## Cu0.9Zn0.1Fe2O4 (powder, tetragonal spinel, A site, magnetic sextet, for Fe, 298 K)
Experimental results
quadrupole splitting: 0.04 mm/s

## K2FeF5 (powder, for Fe, 300 K)
Experimental results
quadrupole splitting: 0.72 mm/s